Reported measurements

## Pb (solid at melting point)
Experimental results
resistivity: 49 μΩ cm

## W (300 K)
Experimental results
resistivity: 5.2 μΩ cm

## Al0.98Zn0.02 (polycrystal, quenched solid solution, 77 K)
Experimental results
resistivity: 0.67 μΩ cm

## Nb (298 K)
Experimental results
resistivity: 15.24 μΩ cm

## MoC (hexagonal)
Experimental results
resistivity: 50 μΩ cm

## Au (electrical conductivity, 273 K)
Experimental results
resistivity: 2.04 μΩ cm

## SrRuO3 (film, approximate, epitaxial film about 0.1 um thick, 298 K)
Experimental results
resistivity: 200 μΩ cm

## CoCrFeNi
Experimental results
resistivity: 142 μΩ cm

## MoB (β)
Experimental results
resistivity: 24 μΩ cm

## PrN (cubic)
Experimental results
resistivity: 110 μΩ cm

## Mg (printed as conductivity, 298 K)
Experimental results
resistivity: 4.44 μΩ cm

## V (273.2 K)
Experimental results
resistivity: 18.1 μΩ cm

## Ni0.78Cr0.22 (fcc, nominal 20 wt% Cr, 298 K)
Experimental results
resistivity: 110 μΩ cm

## Cu (high purity, 673 K)
Experimental results
resistivity: 4.371 μΩ cm

## Fe (typical value, 298 K)
Experimental results
resistivity: 9.71 μΩ cm

## Al (600 K)
Experimental results
resistivity: 6.13 μΩ cm

## Cs (ideal resistivity, residual part subtracted, bare rod, 273 K)
Experimental results
resistivity: 18 μΩ cm

## Cu (electrical conductivity, 100 K)
Experimental results
resistivity: 0.345 μΩ cm

## Fe (ingot iron, 99.9 percent purity)
Experimental results
resistivity: 11.05 μΩ cm

## Cu (77 K)
Experimental results
resistivity: 0.2 μΩ cm

## Au0.86Zn0.14 (disordered solid solution)
Experimental results
resistivity: 14.6 μΩ cm

## LaB6 (zone-refined, 300 K)
Experimental results
resistivity: 8.9 μΩ cm

## Sc (P63/mmc, polycrystal, hcp, recommended average, 1400 K)
Experimental results
resistivity: 204 μΩ cm

## Mn1.90Cu0.10Sb (P4/nmm, Mn2Sb type, tetragonal, ferrimagnetic state, at exchange inversion transition)
Experimental results
resistivity: 160 μΩ cm

## Al (273 K)
Experimental results
resistivity: 2.44 μΩ cm

## Cu (oxygen-free high-conductivity copper, 76 K)
Experimental results
resistivity: 0.2 μΩ cm

## Fe (bcc)
Experimental results
resistivity: 8.9 μΩ cm

## Zn (in the basal plane, 293 K)
Experimental results
resistivity: 5.89 μΩ cm

## MoSi2 (heating element material)
Experimental results
resistivity: 37.24 μΩ cm

## Fe81.6Ga18.4 (polycrystal)
Experimental results
resistivity: 85 μΩ cm

## Cd (291 K)
Experimental results
resistivity: 7.54 μΩ cm

## Cu0.911Zn0.089 (brass, composition taken as weight percent, 273 K)
Experimental results
resistivity: 3.65 μΩ cm